{"formula": "YBa2(Cu0.94Ni0.06)3O7 (orthorhombic, oxygen content nominal, d about 0)", "source": "experimental", "unit cell": "a = 3.831 Å, b = 3.883 Å, c = 11.645 Å"}
{"formula": "Na2CdMnFe(PO4)3 (alluaudite type)", "source": "experimental", "unit cell": "a = 12.169 Å, b = 12.685 Å, c = 6.524 Å"}
{"formula": "LaBa2Cu3O7 (ceramic, tetragonal)", "source": "experimental", "unit cell": "a = 3.91 Å, c = 11.73 Å"}
{"formula": "CoCO3 (R-3c, cobaltocalcite)", "source": "experimental", "unit cell": "a = 4.68 Å"}
{"formula": "NdOs2 (P63/mmc, MgZn2 type (C14))", "source": "experimental", "unit cell": "a = 5.368 Å, c = 8.926 Å"}
{"formula": "CoPt3 (cP4)", "source": "experimental", "unit cell": "a = 3.831 Å"}
{"formula": "Pb(VO)2(PO4)2 (α)", "source": "experimental", "unit cell": "a = 5.231 Å, b = 8.581 Å, c = 16.79 Å"}
{"formula": "Mg3Pr (Fm-3m, Fe3Al type (D0_3))", "source": "experimental", "unit cell": "a = 7.415 Å"}